Experimental results

compound, source, bulk plasmon energy [eV]
"SiC (film, approximate, thin layer grown on Si)", measured, 22.5
"Ag (approximate, screened by interband transitions)", measured, 3.8
"Al (bulk plasmon, from Al 2s loss peaks)", measured, 15.2
Al, measured, 15.5
Si (volume plasmon at near-zero scattering angle), measured, 16.9
Cd, measured, 19.2
"Al (film, 7.5 keV electrons transmitted through 350 A foil, multiple losses)", measured, 14.8
Be (film), measured, 19
"Pt80Co20 ((111) face, ordered alloy; value varies with primary electron energy)", measured, 25.31
"Ge (Fd-3m, diamond, maximum of -Im(1/eps) from optical data)", measured, 16
"C (Bernal graphite, pi plasmon, long wavelength)", measured, 7
"Ti0.75Mo0.25 (Im-3m, β (bcc))", measured, 18.6
"KF (Fm-3m, NaCl structure)", measured, 17.1
Ti2AlN, measured, 20
"C (film, evaporated carbon film)", measured, 25.9
HfB2, measured, 23.5